Laboratory data

formula & method & elastic constant C12 [GPa] \\
\hline
TiO2 (P42/mnm, rutile, adiabatic, 298 K) & experiment & 178 \\
Cd (hexagonal, 300 K) & experiment & 40 \\
Fe3O4 (magnetite, 298 K) & experiment & 108 \\
LiTaO3 (constant electric field, 298 K) & experiment & 47 \\
CaO (lime, 298 K) & experiment & 58 \\
Pb (Fm-3m, fcc) & experiment & 39 \\
Ti0.7719Nb0.2083Sn0.0198 (Im-3m, β (bcc), composition converted from wt%) & experiment & 102 \\
V3Ge (Pm-3n, A15, 77 K) & experiment & 113 \\
Al2O3 (R-3c, α, 300 K) & experiment & 164 \\
KCl (300 K) & experiment & 7.1 \\
KBr (293 K) & experiment & 6.2 \\
NaAlSi3O8 (low albite, triclinic; x2 parallel to b, x1 perpendicular to b and c) & experiment & 34 \\
Zr (hexagonal, 298 K) & experiment & 74 \\
Fe (Im-3m, bcc, 900 K) & experiment & 110 \\
Ge (high purity, 500 K) & experiment & 47 \\
KNbO3 (orthorhombic) & experiment & 96 \\
Dy & experiment & 26 \\
Mg0.845Fe0.155SiO3 (bronzite (orthopyroxene), 84.5 percent MgSiO3) & experiment & 70 \\
KH2AsO4 (I-42d, tetragonal, 293 K) & experiment & 0.77 \\
Mo (Im-3m, bcc, 298 K) & experiment & 176 \\
Li (adiabatic, 300 K) & experiment & 11 \\
YBa2Cu3O7 (oxygen content 7-x) & experiment & 132 \\
Sn (tetragonal, 298 K) & experiment & 60 \\
Ba2NaNb5O15 (orthorhombic) & experiment & 104 \\
Pd (Fm-3m, fcc) & experiment & 171 \\
MgO (Fm-3m, periclase, 293 K) & experiment & 99 \\
Hf (P63/mmc, hcp, contains 4.1 mass% Zr, 73 K) & experiment & 75 \\
SiO2 (α-quartz, 298 K) & experiment & 7 \\
Y3Fe5O12 (Ia-3d, garnet) & experiment & 110 \\
Mg1.86Fe1.08Ca0.06Al2Si3O12 (garnet, 298 K) & experiment & 110 \\
Ge (high purity, 293 K) & experiment & 48 \\
MnF2 (200 K) & experiment & 82 \\